Experimental results

[measured] SiO2 (α quartz, 298 K): heat capacity = 44.4 J/(mol K)
[measured] Fe7Se8 (298.72 K): heat capacity = 442.3 J/(mol K)
[measured] FeCO3 (298 K): heat capacity = 82.06 J/(mol K)
[measured] Al2Si2O5(OH)4 (halloysite, 298.15 K): heat capacity = 245.25 J/(mol K)
[measured] Fe2(SO4)3 (298 K): heat capacity = 265 J/(mol K)
[measured] HfC (cubic): heat capacity = 36.2 J/(mol K)
[measured] Sb2O4 (cervantite, 298.15 K): heat capacity = 114.6 J/(mol K)
[measured] NaBr (Fm-3m, B1, 298 K): heat capacity = 51.89 J/(mol K)
[measured] La (hexagonal, 293 K): heat capacity = 26.4 J/(mol K)
[measured] Te (crystalline, mean over range, 288 to 373 K): heat capacity = 25.6 J/(mol K)
[measured] Mg (listed as cv, with cp - cv neglected, 298 K): heat capacity = 25.2 J/(mol K)
[measured] Al4C3 (300 K): heat capacity = 117 J/(mol K)
[measured] C (diamond, type IIa, 293 K): heat capacity = 6.13 J/(mol K)
[measured] Ni (fcc): heat capacity = 27 J/(mol K)
[measured] Tb (P63/mmc, hcp, 298 K): heat capacity = 29.3 J/(mol K)
[measured] CuCl (cubic): heat capacity = 48.6 J/(mol K)
[measured] Ag (room temperature or 0-100 C mean): heat capacity = 25.2 J/(mol K)
[measured] Na2CO3: heat capacity = 121 J/(mol K)
[measured] PbSe (300 K): heat capacity = 48.6 J/(mol K)
[measured] Yb (293 K): heat capacity = 25.3 J/(mol K)
[measured] Sn (white, mean over 0-100 °C, 273 to 373 K): heat capacity = 27.3 J/(mol K)
[measured] Si (298 K): heat capacity = 19.7 J/(mol K)
[measured] K2CrO4 (298 K): heat capacity = 146 J/(mol K)
[measured] Mg (298.15 K): heat capacity = 24.81 J/(mol K)
[measured] Cu (polycrystal, 99.92% Cu, 0.04% O): heat capacity = 24 J/(mol K)
[measured] Mg(OH)2 (298 K): heat capacity = 77.65 J/(mol K)
[measured] LiI (Fm-3m, B1, 298 K): heat capacity = 54.4 J/(mol K)
[measured] TiO (Fm-3m, halite type): heat capacity = 40.2 J/(mol K)
[measured] CuO (298 K): heat capacity = 42.21 J/(mol K)
[measured] MnF2 (P42/mnm, rutile, 298 K): heat capacity = 67.92 J/(mol K)
[measured] Gd (hcp, 293 K): heat capacity = 46.7 J/(mol K)
[measured] UO2 (298 K): heat capacity = 62.1 J/(mol K)